Values from experiment

Experiment gives DyAlO3 (powder, Curie-Weiss fit below 310 K, for Dy) an effective paramagnetic moment of 10.18 μB.
Experiments find that Cs2CrOCl5 (K2PtCl6 type, for Cr, 298 K) has an effective paramagnetic moment of 1.85 μB.
Experiment gives Eu2(SO4)3 (temperature-dependent effective moment at T, not Curie-Weiss fit, for Eu, 625 K) an effective paramagnetic moment of 4.11 μB.
Experiments find that Ho (for Ho, 133 to 300 K) has an effective paramagnetic moment of 11.2 μB.
Experiment gives CsCrF5 (for Cr) an effective paramagnetic moment of 3.09 μB.
Experiments find that MnB (for Mn) has an effective paramagnetic moment of 2.71 μB.
Experiment gives Ba2ScO3CoP (polycrystal, impurity phase possibly present, for Co) an effective paramagnetic moment of 1.04 μB.
Experiment gives Mn0.1Ag0.9 (spin-glass alloy, clusters may enhance moment, for Mn) an effective paramagnetic moment of 7.4 μB.
Experiments find that FeF2 (approximate, for Fe, 298 K) has an effective paramagnetic moment of 5.6 μB.
Experiments find that HoCu4Al (P6/mmm, CaCu5 type, for Ho) has an effective paramagnetic moment of 10.36 μB.
Experiments find that FeB (for Fe) has an effective paramagnetic moment of 1.8 μB.
Experiments find that K2RuCl6 (for Ru, 300 K) has an effective paramagnetic moment of 2.67 μB.
Experiment gives DyCo2Si2 (I4/mmm, for Dy) an effective paramagnetic moment of 10.2 μB.
Experiment gives Rb4O6 (I-43d, powder, Pu2C3 type, per hyperoxide O2 unit, not per O atom, for O) an effective paramagnetic moment of 1.83 μB.
Experiments find that CoGa2O4 (Fd-3m, spinel, quenched from 1273 K, for Co) has an effective paramagnetic moment of 4.97 μB.
Experiments find that Au2Mn0.95Cr0.05 (polycrystal, average over Mn and Cr atoms) has an effective paramagnetic moment of 4.5 μB.